{"formula": "CaMg(CO3)2 (at 589 nm, dolomite, along c)", "source": "measured", "refractive index": 1.502}
{"formula": "Pb (at 633 nm)", "source": "measured", "refractive index": 1.95}
{"formula": "CaF2 (Fm-3m, at 589 nm, fluorite, red, uranium-doped)", "source": "measured", "refractive index": 1.44}
{"formula": "BaNa4Ti2B2Si10O30 (C2/m, at 589 nm, leucosphenite, middle principal value)", "source": "measured", "refractive index": 1.661}
{"formula": "Al2(SO4)3(H2O)15.5 (at 589 nm, alunogen, natural, partly dehydrated, greatest principal value)", "source": "measured", "refractive index": 1.47}
{"formula": "Ca3Mg(SiO4)2 (P21/c, at 589 nm, merwinite, synthetic, greatest principal value)", "source": "measured", "refractive index": 1.724}
{"formula": "Rb2Mn(SO4)2(H2O)6 (at 670.8 nm, greatest principal value, 298 K)", "source": "measured", "refractive index": 1.488}
{"formula": "Ca3Fe2Si3O12 (at 589 nm, andradite garnet)", "source": "measured", "refractive index": 1.89}
{"formula": "WSe2 (at 589 nm, middle principal value)", "source": "measured", "refractive index": 4.5}
{"formula": "GaAs (F-43m, at 870 nm, zinc blende, close to bandgap wavelength)", "source": "measured", "refractive index": 3.6}
{"formula": "FeCO3 (at 589 nm, siderite, greatest principal value)", "source": "measured", "refractive index": 1.875}
{"formula": "ZrSiO4 (at 589 nm, zircon, along c)", "source": "measured", "refractive index": 2.01}
{"formula": "LaF3 (at 435.83 nm, hexagonal, in the basal plane)", "source": "measured", "refractive index": 1.6166}
{"formula": "MnSiO3 (at 589 nm, rhodonite, synthetic, sample contains 3-8% tephroite and SiO2, middle principal value)", "source": "measured", "refractive index": 1.739}
{"formula": "MnO(OH) (at 589 nm, manganite)", "source": "measured", "refractive index": 2.25}
{"formula": "SrS2O6(H2O)4 (at 589 nm, hexagonal, relative to air, in the basal plane)", "source": "measured", "refractive index": 1.5296}
{"formula": "CaFe2Si3O9 (at 589 nm, middle principal value)", "source": "measured", "refractive index": 1.725}
{"formula": "CdTe (polycrystal, approximate, hot-pressed, infrared)", "source": "measured", "refractive index": 2.7}
{"formula": "Ca2B5SiO9(OH)5 (at 589 nm, howlite, fine-grained aggregate)", "source": "measured", "refractive index": 1.59}
{"formula": "NaClO4 (at 589 nm, anisotropic crystal)", "source": "measured", "refractive index": 1.4617}
{"formula": "Ba2Al4Si6O20(H2O)8 (P21212, at 589 nm, edingtonite, greatest principal value)", "source": "measured", "refractive index": 1.557}
{"formula": "Be3Al2Si6O18 (P6/mcc, at 589 nm, beryl, colourless, along c)", "source": "measured", "refractive index": 1.564}
{"formula": "Ca(UO2)4(AsO4)2(OH)4(H2O)6 (Cmcm, at 589 nm, arsenuranylite, greatest principal value)", "source": "measured", "refractive index": 1.774}
{"formula": "Sb2S2O (at 589 nm, kermesite, middle principal value)", "source": "measured", "refractive index": 2.74}
{"formula": "KIO4 (at 486 nm, tetragonal, along c)", "source": "measured", "refractive index": 1.6651}
{"formula": "Ag (film, at 220 nm, evaporated)", "source": "measured", "refractive index": 1.32}
{"formula": "NaAl(SO4)2(H2O)12 (at 589 nm, cubic)", "source": "measured", "refractive index": 1.4388}
{"formula": "MgSiO3 (at 589 nm, enstatite, trace Fe, middle principal value)", "source": "measured", "refractive index": 1.6658}
{"formula": "Ca4Na2Al4(PO4)4O2F6(H2O)5 (at 589 nm, morinite, greatest principal value)", "source": "measured", "refractive index": 1.565}
{"formula": "Mg0.3Fe0.7SiO3 (at 589 nm, clinoenstatite-clinoferrosilite clinopyroxene, synthetic, least principal value)", "source": "measured", "refractive index": 1.725}
{"formula": "KI (at 546.1 nm, cubic, 298 K)", "source": "measured", "refractive index": 1.6731}
{"formula": "CaHPO4(H2O)2 (at 589 nm, brushite, greatest principal value)", "source": "measured", "refractive index": 1.552}